compound, source, monoclinic angle β [°]
"NaY(SO4)2 (powder, monoclinic)", measured, 96.808
Ba19In9N9 (monoclinic), measured, 97.237
Pb2NbO2(SeO3)2Cl (monoclinic), measured, 111.75
NH4Pr(SO4)2(H2O)4, measured, 97.18
NdPO4 (monazite), measured, 103.61
RbAg3S2 (KCu3S2 type), measured, 114.6
Nd(IO3)3(H2O), measured, 113.11
"NaSi7O13(OH)3(H2O)4 (magadiite, natural)", measured, 96.8
Ag6B10S18, measured, 129.4
Te3Cl2 (P21/n setting), measured, 100.74
"ErCl3 (monoclinic, rounded value given for the whole DyCl3-LuCl3 series)", measured, 111
Cs2Cr3(BP4O14)(P4O13) (monoclinic), measured, 92.45